compound & method & Curie temperature [K] \\
\hline
Er0.4Ho0.6Rh4B4 (reentrant superconductor, transition from superconducting to ferromagnetic state) & experiment & 3.67 \\
Dy (upper limit of ferromagnetic regime, below the Néel temperature) & experiment & 85 \\
Ce2.745S4 (broad specific heat maximum) & experiment & 2.9 \\
CoCr2O4 & experiment & 93 \\
Yb3Fe5O12 (magnetic ordering temperature) & experiment & 548 \\
Cr0.98V0.02O2 & experiment & 385.5 \\
Ce0.4Nd0.6Al2 (in a field of 19 kOe) & experiment & 39 \\
Gd0.94Mg0.06 & experiment & 233 \\
Gd (crystalline) & experiment & 289 \\
Tb (P63/mmc, hcp) & experiment & 218 \\
NiFe2O4 (Fd-3m, spinel) & experiment & 858 \\
GdFe10.8Ti1.2 (I4/mmm, ThMn12 type) & experiment & 600 \\